Reported measurements

## Tl4SnSe4
Experimental results
band gap: 1.5 eV

## Hg0.8Cd0.2Te (direct, low temperature)
Experimental results
band gap: 0.1 eV

## HgTlS2 (photoconductivity maximum, 300 K)
Experimental results
band gap: 1.25 eV

## GaSb (direct, at 0 K, 0 K)
Experimental results
band gap: 0.81 eV

## PbTe (Fm-3m, halite, 0 K)
Experimental results
band gap: 0.19 eV

## CuGaS2 (chalcopyrite)
Experimental results
band gap: 2.4 eV

## Nd4(GeS4)3 (trigonal)
Experimental results
band gap: 2.62 eV

## Ga2O3 (film, α)
Experimental results
band gap: 5.3 eV

## ZnSe
Experimental results
band gap: 2.63 eV

## GaSb (extrapolated to 0 K from quadratic temperature dependence, 0 K)
Experimental results
band gap: 0.77 eV

## AlN (P63mc, wurtzite, direct (Γ, A valence band), extrapolated to 0 K, 0 K)
Experimental results
band gap: 6.25 eV

## InSb (minimum gap, Varshni fit extrapolated to 0 K, 0 K)
Experimental results
band gap: 0.24 eV

## GaP (F-43m, zincblende, indirect, thermal gap, 300 K)
Experimental results
band gap: 2.24 eV

## CdTe (film, band-to-band emission peak, photoluminescence, 77 K)
Experimental results
band gap: 1.58 eV

## Cu1.87Ba6Zn1.06Sn4S16
Experimental results
band gap: 2.5 eV

## CuGaSe2 (I-42d, chalcopyrite)
Experimental results
band gap: 1.72 eV